When Al2O3 (rhombohedral, atomization enthalpy at 298 K, 298 K) is measured, the cohesive energy is 6.38 eV per atom.
Researchers measured Os (heat of sublimation at 298 K, 298 K) and found that its cohesive energy is 8.12 eV per atom.
Researchers measured MgO (heat of atomization, solid oxide) and found that its cohesive energy is 5.2 eV per atom.
When Lu (heat of sublimation at 298 K, 298 K) is measured, the cohesive energy is 4.29 eV per atom.